- H2O (P42/nmc, ice VI, 110 K): density (experimental) 1.33 g/cm³
- B (trigonal): density (experimental) 2.5 g/cm³
- AcBr3 (hexagonal, 298 K): density (experimental) 5.85 g/cm³
- HgI2 (α (red, tetragonal)): density (experimental) 6.37 g/cm³
- LuCl3(H2O)6: density (experimental) 2.698 g/cm³
- AlO(OH) (diaspore, specific gravity of natural mineral): density (experimental) 3.4 g/cm³
- PbAgSbS3 (P21/c, freieslebenite): density (experimental) 6.2 g/cm³
- Y2O3: density (experimental) 5 g/cm³